Values from experiment

[measured] InN (InN film on beta-Ga2O3, some interfacial oxygen likely, with Ga2O3, InN's edge is higher): size of the valence band offset = 0.55 eV
[measured] ZnSe (approximate, with GaAs, GaAs's edge is higher): size of the valence band offset = 1 eV
[measured] AlAs (with GaAs, GaAs's edge is higher): size of the valence band offset = 0.56 eV
[measured] HfO2 (film, ALD film, with Al0.25Ga0.75N, Al0.25Ga0.75N's edge is higher): size of the valence band offset = 0.9 eV
[measured] Ga2O3 (ALD-deposited HfSiO4 film, with HfSiO4, Ga2O3's edge is higher): size of the valence band offset = 0.02 eV
[measured] Si (average of experiments, uncertainty about 0.2 eV, with GaP, Si's edge is higher): size of the valence band offset = 0.8 eV
[measured] GaN (film, hexagonal, AlN grown on GaN, with AlN, GaN's edge is higher): size of the valence band offset = 0.57 eV
[measured] (Al0.2Ga0.8)2O3 (film, ALD Al2O3 on PLD film, type I, with Al2O3, (Al0.2Ga0.8)2O3's edge is higher): size of the valence band offset = 0.23 eV
[measured] InP (with In0.53Ga0.47As, In0.53Ga0.47As's edge is higher): size of the valence band offset = 0.4 eV
[measured] ZnSe (no intralayer, with Ge): size of the valence band offset = 1.4 eV